- AlAs (cubic): electron affinity (measured) 3.85 eV
- ZnO: electron affinity (measured) 4.8 eV